In the laboratory, La0.9Nd0.1NbO4 (ceramic, microwave frequency) shows a static permittivity of 20.
In the laboratory, Sr0.61Ba0.39Nb2O6 (along [001]) shows a static permittivity of 900.
According to lab measurements, BaSnO3 (perovskite, 298 K) has a static permittivity of 18.
According to lab measurements, PbZr0.15Ti0.85O3 (film, tetragonal perovskite, at 1 kHz, sol-gel film on Pt/Ti/Si) has a static permittivity of 210.
In the laboratory, SiO2 (amorphous, vitreous silica, at 1 kHz, low hydroxyl, higher alkali, 298 K) shows a static permittivity of 3.95.
In the laboratory, Zn1.3Ti0.05Zr0.25Fe1.4O4 (α) shows a static permittivity of 39.
In the laboratory, BaTiO3 (ceramic, 1.0 wt% Yb additive, at 1 kHz, lower sintered density, 300 K) shows a static permittivity of 833.
In the laboratory, ZnO (P63mc, wurtzite, directional average) shows a static permittivity of 8.5.
According to lab measurements, ZnO (film, sputtered film encapsulated by SiO2 layers) has a static permittivity of 10.3.
According to lab measurements, Si (labelled high frequency) has a static permittivity of 11.9.
In the laboratory, MgF2 (tetragonal, in the basal plane) shows a static permittivity of 5.5.
In the laboratory, Gd2BaCuO5 (at 11.05 GHz) shows a static permittivity of 16.
According to lab measurements, Ba(La0.5Ta0.5)O3 (ceramic, at 8.7 GHz) has a static permittivity of 27.1.
According to lab measurements, H2O (hexagonal ice, 268 K) has a static permittivity of 100.
According to lab measurements, TmFeO3 (real part, at submillimetre wavelengths (100-1000 GHz), near F-mode AFMR, along c, 300 K) has a static permittivity of 27.8.
In the laboratory, NaNO2 (clamped, at 3.3 GHz, along b) shows a static permittivity of 5.2.